Laboratory data

SiC (β) | experimental | microindentation hardness 25.5 GPa
CrB2 | experimental | microindentation hardness 22.05 GPa
Cr3C2 (orthorhombic, approximate value) | experimental | microindentation hardness 21 GPa
C (amorphous, film, amorphous carbon, hydrogen-free, ion beam deposited at 1500 eV on Ti) | experimental | microindentation hardness 26 GPa
Mo2C | experimental | microindentation hardness 16.27 GPa
Si (300 K) | experimental | microindentation hardness 10.6 GPa
HfO2 (monoclinic) | experimental | microindentation hardness 9 GPa
UB4 (load 1 N, 298 K) | experimental | microindentation hardness 11.1 GPa
Si3N4 | experimental | microindentation hardness 17.2 GPa
Al2O3 (R-3c, sapphire (α), along c) | experimental | microindentation hardness 19.4 GPa
Si0.67CN0.8 (amorphous, polymer-derived, load 250 mN, approximate) | experimental | microindentation hardness 13 GPa
Nb2C (Mo2C type, hexagonal) | experimental | microindentation hardness 20.8 GPa
TiC (2003 K) | experimental | microindentation hardness 0.3 GPa
Al6Si2O13 (ceramic, mullite) | experimental | microindentation hardness 8.67 GPa
SiC (ceramic, spark plasma sintered, some closed porosity) | experimental | microindentation hardness 32.8 GPa
Cu2SnS3 (298 K) | experimental | microindentation hardness 2.77 GPa